Experimental results

Q: What refractive index has been measured for CdS (at 10600 nm, hexagonal)?
A: 2.2.

Task: give the experimental result for MgCl2.
Answer: refractive index 1.6